As measured, Pb (5d5/2, for Pb) is found to have a core-level binding energy of 18.2 eV.

As measured, Al (film, metallic Al peak, core level not named; thick Al deposited on OH-terminated organic monolayer, for Al) is found to have a core-level binding energy of 72.9 eV.

As measured, C3N4 (graphitic (g-C3N4), 1s, N-C3 nitrogen, approximate, for N) is found to have a core-level binding energy of 400.1 eV.

As measured, Mo (3d3/2, for Mo) is found to have a core-level binding energy of 230.6 eV.

La2O3 (O 1s, for O) was studied experimentally, and its core-level binding energy equals 529 eV.

As measured, PrOCl (Cl 2p main peak, before sputtering, C 1s at 284.6 eV, for Cl) is found to have a core-level binding energy of 198.9 eV.

As measured, RbCl (4p, relative to vacuum, charging corrected, for Rb) is found to have a core-level binding energy of 19 eV.

Bi (4d5/2, for Bi) was studied experimentally, and its core-level binding energy equals 441 eV.

La0.50Sr0.50CrO3 (2p3/2, Cr3+ component, C 1s at 284.8 eV, for Cr) was studied experimentally, and its core-level binding energy equals 576 eV.

Au (4f7/2, calibration reference value, for Au) was studied experimentally, and its core-level binding energy equals 84 eV.

As measured, NaCl (2p, for Cl) is found to have a core-level binding energy of 199.1 eV.

As measured, Ti (Ti 2p, metallic component under passive film, for Ti) is found to have a core-level binding energy of 454.1 eV.

GaN (film, 3d, relative to valence band maximum, for Ga) was studied experimentally, and its core-level binding energy equals 18 eV.

As measured, NaF (1s, for F) is found to have a core-level binding energy of 687.3 eV.

Zn0.9Co0.1O (film, Zn 2p3/2, nominal composition, sputtered at 120 W, C 1s at 285 eV, for Zn) was studied experimentally, and its core-level binding energy equals 1021.9 eV.

PuO2 (4f7/2, for Pu) was studied experimentally, and its core-level binding energy equals 426.2 eV.

Nd1.85Ce0.15CuO4 (ceramic, 2p3/2 main peak, nominal composition, oxygen content not determined, for Cu) was studied experimentally, and its core-level binding energy equals 932.8 eV.

Zn (2p1/2, relative to Fermi level, for Zn) was studied experimentally, and its core-level binding energy equals 1044.9 eV.

As measured, Ba0.9La0.1Mn0.7Cu0.3O3 (Cu 2p3/2, deconvoluted Cu(II) strong-interaction component, nominal composition, for Cu) is found to have a core-level binding energy of 933.2 eV.

As measured, LiNiO2 (layered, 2p3/2, Ni3+, for Ni) is found to have a core-level binding energy of 854.7 eV.

CaCO3 (2p3/2, for Ca) was studied experimentally, and its core-level binding energy equals 347 eV.

As measured, Ag (3s, for Ag) is found to have a core-level binding energy of 719.1 eV.

As measured, Fe80B20 (amorphous, film, 1s, boride component; CVD film containing about 20 at.% O and 8 at.% C, for B) is found to have a core-level binding energy of 187.3 eV.

As measured, (NH4)4Zn(OH)6Mo6O18(H2O)4 (3s1/2, C 1s = 285 eV, sample at least partially dehydrated, for Zn) is found to have a core-level binding energy of 139.8 eV.

As measured, LaMnO3 (powder, perovskite, Mn 2p3/2, deconvoluted Mn3+ component, for Mn) is found to have a core-level binding energy of 641.6 eV.

As measured, Tl (O3 (5p3/2), for Tl) is found to have a core-level binding energy of 76 eV.

C (graphite, C 1s, for C) was studied experimentally, and its core-level binding energy equals 284.3 eV.

Sb2O3 (3p1/2, for Sb) was studied experimentally, and its core-level binding energy equals 814 eV.

ZnO (film, 2p3/2, F-doped, 1.2 at.% F, for Zn) was studied experimentally, and its core-level binding energy equals 1021.8 eV.

As measured, Mo (2p3/2, for Mo) is found to have a core-level binding energy of 2520 eV.

TiO2 (1s, C 1s set at 284.9 eV, for O) was studied experimentally, and its core-level binding energy equals 529.7 eV.

As measured, In2O3 (3p1/2, for In) is found to have a core-level binding energy of 704 eV.